Laboratory data

[experimental] FeCo (Pm-3m, powder, CsCl type, dilute 119Sn impurity on Co site, ordered alloy, for Sn, 0 K): hyperfine field = 268 kOe
[experimental] Sr2FeMoO6 (polycrystal, tetragonal double perovskite, third component, partly disordered, annealed 1100 C, for Fe, 10 K): hyperfine field = 520 kOe
[experimental] Fe0.88Ru0.12 (Im-3m, film, bcc, average of distribution, sputter-deposited, for Fe, 4.2 K): hyperfine field = 330 kOe
[experimental] Fe2O3 (hematite, natural mineral in paleosol topsoil, for Fe, 85 K): hyperfine field = 520 kOe
[experimental] Fe3B7O13Br (trigonal boracite, site A, for Fe, 17.5 K): hyperfine field = 68 kOe
[experimental] Fe3.2N (ε, one of two Fe subspectra, for Fe): hyperfine field = 238 kOe
[experimental] Bi0.8La0.2FeO3 (ceramic, sextet 1, spin-modulated structure, for Fe, 298 K): hyperfine field = 496.97 kOe
[experimental] Lu2Fe14B (4f site, for Lu, 4.2 K): hyperfine field = 458 kOe